Measurements on PbZn0.3067Nb0.6133Ti0.08O3 (perovskite, poled along pseudocubic [001]) yield a piezoelectric coefficient d31 of -1400 pC/N.

Measurements on AlN yield a piezoelectric coefficient d31 of -1.5 pC/N.

Measurements on LiNbO3 yield a piezoelectric coefficient d31 of -1.3 pC/N.

Measurements on BaTiO3 (ceramic, perovskite, tetragonal, poled) yield a piezoelectric coefficient d31 of -78 pC/N.

By experiment, one obtains for K0.47Na0.53NbO3 ([001]C-poled) a piezoelectric coefficient d31 of -40 pC/N.

By experiment, one obtains for Pb0.99Sr0.01Zr0.53Ti0.47O3 (ceramic, poled) a piezoelectric coefficient d31 of -75 pC/N.

By experiment, one obtains for BaTi0.95Zr0.05O3 (ceramic, poled) a piezoelectric coefficient d31 of -60 pC/N.

By experiment, one obtains for Pb0.92Ca0.08Zr0.53Ti0.47O3 (ceramic, poled) a piezoelectric coefficient d31 of -60 pC/N.

By experiment, one obtains for Ba0.92Ca0.08TiO3 (ceramic, poled, magnitude printed without sign, 298 K) a piezoelectric coefficient d31 of -58 pC/N.

Measurements on Pb0.85Ca0.05Sr0.10Ti0.90Fe0.10O3 (ceramic, poled at 6 kV/mm) yield a piezoelectric coefficient d31 of -13 pC/N.

By experiment, one obtains for (Pb0.85Nd0.10)(Ti0.99Mn0.01)O3 (ceramic, perovskite, poled, 298 K) a piezoelectric coefficient d31 of -5.4 pC/N.

By experiment, one obtains for PbZr0.55Ti0.45O3 (ceramic, poled) a piezoelectric coefficient d31 of -56 pC/N.

By experiment, one obtains for BaTiO3 (tetragonal, [111]-poled multidomain, 5.5 um domains, along [111], 298 K) a piezoelectric coefficient d31 of -230 pC/N.

By experiment, one obtains for BaTiO3 (ceramic, poled) a piezoelectric coefficient d31 of -56 pC/N.

By experiment, one obtains for PbTi0.343Zr0.5684V0.0686Cd0.01W0.01O3 (ceramic, poled) a piezoelectric coefficient d31 of -135 pC/N.

Measurements on BaTiO3 (P4mm, tetragonal, [111]-poled engineered domains, 80 um domain size, along [111]) yield a piezoelectric coefficient d31 of -85 pC/N.

Measurements on Pb0.7Ba0.3Nb2O6 (ceramic) yield a piezoelectric coefficient d31 of -37 pC/N.